Values from experiment

Task: give the experimental result for Mo0.99Ti0.01 (provisional values, well-annealed alloy, 0.5 wt% Ti, 293 K).
Answer: linear thermal expansion coefficient 5.1 10⁻⁶/K